Measured properties

- Ti3AlC2 (P63/mmc, hexagonal, 293 to 1473 K): linear thermal expansion coefficient (experimental) 9 10⁻⁶/K
- Cd3As2 (300 K): linear thermal expansion coefficient (experimental) 11.4 10⁻⁶/K
- Fe2O3 (α): linear thermal expansion coefficient (experimental) 8 10⁻⁶/K
- U (at STP): linear thermal expansion coefficient (experimental) 13.4 10⁻⁶/K
- LiSrAlF6 (Cr- or Ce-doped laser crystal, along c): linear thermal expansion coefficient (experimental) -10 10⁻⁶/K
- GaSb (zincblende, 300 K): linear thermal expansion coefficient (experimental) 6.9 10⁻⁶/K
- RuO2 (P42/mnm, rutile, along c, 298 K): linear thermal expansion coefficient (experimental) -1.4 10⁻⁶/K
- Al2O3 (R-3c, ceramic, corundum, 273 to 873 K): linear thermal expansion coefficient (experimental) 7.42 10⁻⁶/K
- CaZr4(PO4)6 (ceramic, NZP type, bulk average over axes, 298 to 1023 K): linear thermal expansion coefficient (experimental) -0.44 10⁻⁶/K
- (Fe0.97Cr0.03)3C (polycrystal, cementite, mean from 293 K to Curie temperature, along a, 293 K): linear thermal expansion coefficient (experimental) 2 10⁻⁶/K
- B2O3 (amorphous, boron oxide glass, 273 to 373 K): linear thermal expansion coefficient (experimental) 15 10⁻⁶/K
- Zn0.5AlSi2O6 (high-quartz type, along c, 293 to 1073 K): linear thermal expansion coefficient (experimental) -6 10⁻⁶/K